Laboratory data

When Cs2LiDyBr6 (Fm-3m, elpasolite (cubic K2NaAlF6 type)) is measured, the unit cell is a = 11.057 Å.
When Cs2KSiF7 (P4/mbm, K3SiF7 type) is measured, the unit cell is a = 8.115 Å, c = 5.972 Å.